Measured properties

| compound | elastic constant C33 [GPa], measured |
|---|---|
| Sn (white, 198 K) | 96.76 |
| Mg0.94Fe0.06SiO3 (orthorhombic pyroxene, 298 K) | 193.9 |
| RbC8 (stage 1) | 48.4 |
| Mg1.8Fe0.2SiO4 (olivine, 1500 K) | 192.1 |